Reported measurements

FeO | lab-measured | Néel temperature 188.5 K
FeOOH (akaganeite) | lab-measured | Néel temperature 299 K
GdMnO3 (perovskite, onset of spin density wave order) | lab-measured | Néel temperature 42 K
YbNi3Al9 (R32, ErNi3Al9 type) | lab-measured | Néel temperature 3.4 K